Measurements on Li2NbF6 (P-31m, powder, Li2ZrF6 type, for Li-F) yield a bond length of 2 Å.
Measurements on CrF2 (monoclinic distorted rutile type, two shortest bonds of distorted octahedron, for Cr-F) yield a bond length of 1.98 Å.
Measurements on CsICl2 (for Cs-Cl) yield a bond length of 3.66 Å.
Measurements on V3O5 (P2/c, low-temperature monoclinic, V(12)-O(22), first of three, for V-O, 298 K) yield a bond length of 1.9756 Å.
Measurements on Pu5Rh3 (P4/ncc, Pu5Rh3 type, for Pu-Pu) yield a bond length of 3.01 Å.
Measurements on YMn2Si2 (I4/mmm, powder, ThCr2Si2 type, for Mn-Si, 293 K) yield a bond length of 2.35 Å.
Measurements on Pd9Ag2Bi2S4 (I4/mmm, thalhammerite, synthetic, average tetragonal substructure, for Pd-S, 293 K) yield a bond length of 2.3372 Å.
By experiment, one obtains for Pu31Rh20 (I4/mcm, average over sites, for Rh-Rh) a bond length of 3.11 Å.